- Gd0.15Ca0.85MnO3: magnetic order (experimental) antiferromagnetic
- CrS (P63/mmc, NiAs type): magnetic order (experimental) antiferromagnetic
- La12Fe57.5As41: magnetic order (experimental) ferromagnetic
- Gd2Mo2O7 (Fd-3m, pyrochlore, Gd and Mo sublattices parallel): magnetic order (experimental) ferromagnetic
- Mn3Ge (hexagonal, non-collinear triangular): magnetic order (experimental) antiferromagnetic
- Co90Zr9Cr1: magnetic order (experimental) ferromagnetic
- NpB2 (polycrystal): magnetic order (experimental) ferromagnetic
- DyBa2Cu3O6.9 (Dy moments, superconducting sample, oxygen content approximate): magnetic order (experimental) antiferromagnetic
- K2CoF4: magnetic order (experimental) antiferromagnetic
- Er2O2SO4 (powder): magnetic order (experimental) antiferromagnetic
- LiFe(SO4)2 (powder, marinite): magnetic order (experimental) antiferromagnetic
- EuFeO3 (orthorhombic, canted): magnetic order (experimental) antiferromagnetic